| formula | refractive index, lab-measured |
|---|---|
| Ca3Cr2(SiO4)3 (Ia-3d, at 589 nm, uvarovite (garnet), natural mineral, composition may deviate from ideal) | 1.8 |
| K6Nd4(SO4)9(H2O)8 (C2/c, at 591 nm, monoclinic, least principal value, 298 K) | 1.5 |
| Rh (at 546 nm) | 1.6 |
| Gd2(MoO4)3 (at 532.1 nm, along a) | 1.9 |
| Mn4Be3(SiO4)3S (at 589 nm, helvite) | 1.7 |
| CuAs2O4 (P42/mbc, at 589 nm, trippkeite, along c) | 2.1 |
| SiO2 (quartz, mean over polarisations) | 1.6 |
| Mg0.13Fe0.87SiO3 (at 589 nm, clinopyroxene (clinoenstatite-clinoferrosilite series), greatest principal value) | 1.8 |
| NaCa3(UO2)(SO4)(CO3)3F(H2O)10 (Cmmm, at 589 nm, schroeckingerite, synthetic, least principal value) | 1.5 |
| FeTeO3(OH)(H2O) (P21/c, at 589 nm, sonoraite, greatest principal value) | 2 |
| Hg2Cl2 (red light, along c) | 2.6 |
| RbI (wavelength 1-8 um) | 1.6 |
| CaMgSi2O6 (C2/c, at 589 nm, diopside, synthetic, greatest principal value) | 1.7 |
| SnS (orthorhombic, infrared, extrapolated to zero wavelength, excluding lattice and free-carrier parts) | 3.6 |
| TiO2 (film, visible) | 2.5 |
| NH4H2PO4 (at 400 nm, relative to vacuum, in the basal plane, 298 K) | 1.5 |
| CaB3O5(OH) (P21/c, at 589 nm, fabianite, middle principal value) | 1.6 |
| Rb2Co(SO4)2(H2O)6 (at 718 nm, middle principal value) | 1.5 |
| BeO (at 589 nm, bromellite, greatest principal value) | 1.7 |
| KMnF3 (at 643.3 nm, cubic, 298 K) | 1.4 |
| SiO2 (quartz, natural) | 1.5 |
| Fe2TiO5 (at 670.8 nm, pseudobrookite, natural mineral, greatest principal value) | 2.4 |
| BeMg3Al8O16 (at 589 nm, taaffeite, natural gem, Burma, in the basal plane) | 1.7 |
| FeSO4(OH)(H2O)2 (at 589 nm, butlerite, middle principal value) | 1.7 |
| TiO2 (Pbca, at 598 nm, brookite, least principal value, 298 K) | 2.6 |
| RbNb(BO3)2 (at 589 nm, greatest principal value) | 1.8 |
| B2O3 (at 589 nm, B2O3-I (trigonal), in the basal plane) | 1.7 |
| Ca2.03Al1.80Fe1.13Mn0.02Si3.03O12(OH) (at 589 nm, epidote, natural, least principal value) | 1.7 |
| MgO (at 1013.98 nm, periclase, 296.45 K) | 1.7 |
| Ba2NaNb5O15 (at 1064 nm, orthorhombic, least principal value, 303 K) | 2.2 |
| Ca3Fe2(SiO4)3 (at 589 nm, andradite) | 1.9 |
| Zn2(SeO3)Cl2 (Pccn, at 589 nm, sophiite, middle principal value) | 1.7 |